Measurements on Zn0.6Fe2.4O4 (powder, spinel, relative to alpha-Fe at room temperature, octahedral B site, magnetic component, for Fe, 298 K) yield an isomer shift of 0.49 mm/s.
By experiment, one obtains for Na2SnS3 (beta, relative to BaSnO3 source at room temperature, for Sn, 77 K) an isomer shift of 1.29 mm/s.
By experiment, one obtains for Fe3Al2Si3O12 (Ia-3d, garnet, relative to Fe; eightfold Fe2+, for Fe, 298 K) an isomer shift of 1.29 mm/s.
Measurements on Gd2O3 (cubic, 24d site, relative to 155Eu/154SmPd3 source at 12 K, for Gd, 12 K) yield an isomer shift of 0.51 mm/s.
By experiment, one obtains for FeS (powder, troilite, relative to alpha-Fe at 295 K; in Zvonkovoe H6 chondrite, for Fe, 295 K) an isomer shift of 0.778 mm/s.
By experiment, one obtains for FeBr2(H2O)4 (relative to Fe metal, for Fe, 298 K) an isomer shift of 1.22 mm/s.
Measurements on Cu (dilute Au impurity in host (197Pt-doped), relative to Au metal, for Au, 4.2 K) yield an isomer shift of 4.4 mm/s.
Measurements on Eu2FeNbO7 (powder, distorted pyrochlore, relative to alpha-Fe; magnetic sextet, one of three Fe sites, for Fe, 298 K) yield an isomer shift of 0.35 mm/s.